Laboratory data

When SrFI (P4/nmm, PbFCl type) is measured, the unit cell is a = 4.25 Å, c = 8.83 Å.
When Mg0.1Mn0.9Fe2O4 is measured, the unit cell is a = 8.49 Å.
Researchers measured CuI (F-43m, marshite, sphalerite type, 299 K) and found that its unit cell is a = 6.05 Å.
When NaCa2Mg5AlSi7O22(OH)2 (edenite, 298 K) is measured, the unit cell is a = 9.84 Å, b = 17.95 Å, c = 5.31 Å.
Researchers measured Mg6Cr2(OH)16Cl2(H2O)4 (R-3m, woodallite) and found that its unit cell is a = 3.1 Å, c = 24.11 Å.
Researchers measured Cs2LiScBr6 (P-3m1, 2L) and found that its unit cell is a = 7.62 Å, c = 6.51 Å.
Researchers measured CdSr (Pm-3m, CsCl type) and found that its unit cell is a = 4.01 Å.
Researchers measured Mn3AuN (Pm-3m, perovskite) and found that its unit cell is a = 4.02 Å.
When BaSi2 (P6/mmm, AlB2 type) is measured, the unit cell is c = 4.83 Å.
When Zn3P2 (P2Zn3 type (tP40)) is measured, the unit cell is a = 8.11 Å, c = 11.47 Å.
Researchers measured BaCd (Pm-3m, CsCl type) and found that its unit cell is a = 4.21 Å.
When Tb2SiO4Se (orthorhombic, 153 K) is measured, the unit cell is a = 6.04 Å, b = 6.99 Å, c = 10.81 Å.
Researchers measured KBH4 (P42/nmc, low-temperature tetragonal, below 197 K) and found that its unit cell is a = 4.68 Å, c = 6.57 Å.
When BaYb0.5Nb0.5O3 ((NH4)3FeF6 type) is measured, the unit cell is a = 8.37 Å.
Researchers measured FeSi2 (P4/mmm, α) and found that its unit cell is a = 2.69 Å.
When CoGaAlO4 (Fd-3m, spinel, quenched from 1073 K) is measured, the unit cell is a = 8.2 Å.
When Al2TiO5 (pseudobrookite) is measured, the unit cell is a = 9.43 Å, b = 9.64 Å, c = 3.59 Å.
When Cu1.8Ge1.2As0.6Se2.4 (F-43m, sphalerite) is measured, the unit cell is a = 5.56 Å.
Researchers measured SiO2 (coesite, setting with a = b and c as the long axis, 298 K) and found that its unit cell is b = 7.17 Å.
Researchers measured CaNa2Al4Si4O16 (lisetite) and found that its unit cell is a = 8.26 Å, b = 17.09 Å, c = 9.65 Å.
Researchers measured Sr(Sr0.5W0.5)O3 (Fm-3m, (NH4)3FeF6 type) and found that its unit cell is a = 8.2 Å.
Researchers measured ScMnO3 (P63cm, hexagonal) and found that its unit cell is a = 5.83 Å, c = 11.17 Å.
Researchers measured YBa2(Cu0.99Ni0.01)3O6 (tetragonal, oxygen content nominal, d about 1) and found that its unit cell is a = 3.88 Å, c = 11.82 Å.
Researchers measured CeVO4 (monazite, high-pressure form) and found that its unit cell is a = 7 Å, b = 7.23 Å, c = 6.68 Å.